compound, source, refractive index
"Ca6Si3O12(H2O)2 (at 589 nm, least principal value)", lab-measured, 1.642
"KAl3Si3O10(OH)2 (at 589 nm, muscovite, least principal value, 298 K)", lab-measured, 1.561
"Na4ClSi3Al3O12 (at 589 nm, sodalite)", lab-measured, 1.4837
"CaF2 (polycrystal, at 1083 nm)", lab-measured, 1.4284
"Sb2S3 (Pnma, at 589 nm, stibnite, larger of two measured principal indices)", lab-measured, 5.12
"BaFe3(AsO4)2(OH)5(H2O) (at 589 nm, dussertite, Algeria material, in the basal plane)", lab-measured, 1.87
"Ba6Ca6Mg(CO3)13 (at 589 nm, benstonite, in the basal plane)", lab-measured, 1.69
"Ta2O5 (film, at 400 nm, ion-assisted, 200 eV O2+, maximum versus current density)", lab-measured, 2.19
"MgCl2 (at 589 nm, hexagonal, greatest principal value)", lab-measured, 1.675
"KAl2(AlSi3O10)(OH)2 (C2/c, at 589 nm, muscovite, greatest principal value)", lab-measured, 1.6
"LaAlO3 (at 299792 nm, at 1 THz)", lab-measured, 4.98
"AsS (at 575 nm, realgar, greatest principal value, 298 K)", lab-measured, 2.728
"Ca(VO)2(PO4)2(H2O)5 (at 589 nm, sincosite, approximate value, in the basal plane)", lab-measured, 1.68
"GeO2 (film, sputtered film, middle of transparent range)", lab-measured, 1.6
"Si3N4 (amorphous, film, at 632.8 nm)", lab-measured, 1.98
"LiAlSiO4 (at 589 nm, β-eucryptite, along c)", lab-measured, 1.519